When Mo2C (β, hexagonal L'3) is measured, the superconducting temperature is 2.78 K.
When TaSe3 (approximate) is measured, the superconducting temperature is 2.2 K.
When La1.8Ba0.2CuO3.9 (214 structure, transition midpoint) is measured, the superconducting temperature is 30 K.
Researchers measured Nb3Ge and found that its superconducting temperature is 22.65 K.
Researchers measured Bi2Sr2CaCu2O8 (oxygen content 8+delta) and found that its superconducting temperature is 91 K.
When UPd2Al3 (hexagonal, crystal used for neutron scattering) is measured, the superconducting temperature is 1.8 K.
When SN (polymeric (SN)x, approximate, fibrous crystals, varies with crystal quality) is measured, the superconducting temperature is 0.3 K.
Researchers measured Ba(Fe0.92Co0.08)2As2 and found that its superconducting temperature is 22 K.
When TlBa2Ca3Cu4O11 (Tl1234) is measured, the superconducting temperature is 120 K.
When MoC is measured, the superconducting temperature is 9.26 K.
Researchers measured ErBa2Cu3O7 (film, electrodeposited on CaTiO3, oxygen content nominal) and found that its superconducting temperature is 80 K.
When Al (cubic, zero magnetic field) is measured, the superconducting temperature is 1.171 K.
Researchers measured Ta0.223Nb0.223V0.223Zr0.11Hf0.11Ti0.11 (Im-3m, bcc) and found that its superconducting temperature is 4.3 K.
Researchers measured Nb0.984N0.016 (Im-3m, A2) and found that its superconducting temperature is 9.245 K.
Researchers measured YbBa1.6Sr0.4Cu4O8 and found that its superconducting temperature is 78 K.
When Nb (bcc) is measured, the superconducting temperature is 9.4 K.
Researchers measured Ti0.506Zr0.494 (α^m (martensitic hcp), martensitic structure) and found that its superconducting temperature is 1.22 K.
When La1.8Sr0.2CuO4 (oxygen content 4-delta) is measured, the superconducting temperature is 39 K.
Researchers measured Rb3C60 (powder, fcc, nominal RbxC60, about 7% superconducting fraction) and found that its superconducting temperature is 30 K.
Researchers measured MgB2 (P6/mmm, film, AlB2 type, c-axis oriented HPCVD film) and found that its superconducting temperature is 41 K.
When HoMo6S8 is measured, the superconducting temperature is 1.8 K.
Researchers measured PbMo6S8 (Mo3Se4 type, rhombohedral) and found that its superconducting temperature is 15.2 K.
Researchers measured V3Ga0.9Al0.1 (Pm-3n, A15) and found that its superconducting temperature is 15 K.
Researchers measured Y2Ba4Cu7O15 (Cmmm, approximate maximum value) and found that its superconducting temperature is 93 K.